Measured properties

Task: give the experimental result for Pb (enthalpy of atomisation of the solid metal).
Answer: cohesive energy 197 kJ/mol

Q: What cohesive energy has been measured for Dy (hexagonal close-packed, sublimation enthalpy, 298 K)?
A: 298.2 kJ/mol.

Q: What cohesive energy has been measured for La (standard atomisation enthalpy at 298 K, 298 K)?
A: 423 kJ/mol.

Q: What cohesive energy has been measured for Ag (standard enthalpy of atomisation at 298 K, 298 K)?
A: 285 kJ/mol.

Q: What cohesive energy has been measured for Am (enthalpy of atomisation at 298 K, 298 K)?
A: 284 kJ/mol.

Task: give the experimental result for Rh (standard atomisation enthalpy at 298 K, 298 K).
Answer: cohesive energy 556 kJ/mol

Q: What cohesive energy has been measured for Nb (heat of sublimation at 0 K, 0 K)?
A: 722 kJ/mol.

Q: What cohesive energy has been measured for Ga (atomization enthalpy at 298 K, not 0 K, 298 K)?
A: 271.96 kJ/mol.